Reported measurements

Pa (atomisation enthalpy at 298.15 K, 298 K) was studied experimentally, and its cohesive energy equals 607 kJ/mol.
Mg (standard enthalpy of atomisation) was studied experimentally, and its cohesive energy equals 149 kJ/mol.
Al (enthalpy of atomization at 298 K, 298 K) was studied experimentally, and its cohesive energy equals 314 kJ/mol.
C (Fd-3m, diamond, atomization energy) was studied experimentally, and its cohesive energy equals 717 kJ/mol.
As measured, Nb (bcc, atomisation enthalpy at 298 K, 298 K) is found to have a cohesive energy of 743 kJ/mol.
As measured, HfC (Fm-3m, B1) is found to have a cohesive energy of 1510 kJ/mol.
Y (enthalpy of atomisation) was studied experimentally, and its cohesive energy equals 425 kJ/mol.
Sn (β, atomisation enthalpy at 298 K, 298 K) was studied experimentally, and its cohesive energy equals 302 kJ/mol.
Be (P63/mmc, A3 (hcp), enthalpy of sublimation at 298 K, 298 K) was studied experimentally, and its cohesive energy equals 324 kJ/mol.
As (heat of atomization at 25 C, 298 K) was studied experimentally, and its cohesive energy equals 301 kJ/mol.
Cr (atomisation enthalpy at 25 C, 298 K) was studied experimentally, and its cohesive energy equals 397 kJ/mol.
As measured, Ta (enthalpy of atomisation at 298 K, from standard state, 298 K) is found to have a cohesive energy of 782 kJ/mol.
Au (sublimation enthalpy) was studied experimentally, and its cohesive energy equals 366 kJ/mol.
As measured, Be (P63/mmc, hcp, atomisation enthalpy at 298 K, 298 K) is found to have a cohesive energy of 326 kJ/mol.
Si (standard enthalpy of atomisation at 298 K, 298 K) was studied experimentally, and its cohesive energy equals 456 kJ/mol.
Po (standard enthalpy of atomization at 298 K, 298 K) was studied experimentally, and its cohesive energy equals 144 kJ/mol.
Mn (atomisation enthalpy at 298.15 K, 298.15 K) was studied experimentally, and its cohesive energy equals 281 kJ/mol.
Hf (standard enthalpy of atomization) was studied experimentally, and its cohesive energy equals 621 kJ/mol.
Ta (enthalpy of sublimation at 25 C, 298 K) was studied experimentally, and its cohesive energy equals 782 kJ/mol.
As measured, Re (atomization enthalpy at 298 K, not 0 K, 298 K) is found to have a cohesive energy of 774 kJ/mol.
Na (enthalpy of sublimation) was studied experimentally, and its cohesive energy equals 107 kJ/mol.
P (standard sublimation enthalpy, 298 K) was studied experimentally, and its cohesive energy equals 316 kJ/mol.
As measured, Ni is found to have a cohesive energy of 431 kJ/mol.
P (standard enthalpy of atomisation from the element's standard state, not 0 K energy) was studied experimentally, and its cohesive energy equals 316 kJ/mol.